Measured properties

[measured] CaCl2 (orthorhombic): unit cell = a = 6.24 Å, b = 6.43 Å, c = 4.2 Å
[measured] LiFeMnO4 (spinel): unit cell = a = 8.26 Å
[measured] Mn1.5Ga (P4/mmm, film, L1_0, on GaAs (001)): unit cell = a = 3.94 Å, c = 3.52 Å
[measured] NH4Mn0.25Zn0.75F3 (NH4MnF3-NH4ZnF3 solid solution series): unit cell = a = 4.16 Å
[measured] InAs (F-43m, zinc blende): unit cell = a = 6.1 Å
[measured] Co0.8Fe2O3.3F0.7 (Fd-3m, spinel): unit cell = a = 8.38 Å
[measured] Nb3B4 (orthorhombic): unit cell = a = 3.31 Å, b = 14.11 Å, c = 3.14 Å
[measured] Pb5(AsO4)3Br (P63/m, powder, apatite): unit cell = a = 10.31 Å, c = 7.47 Å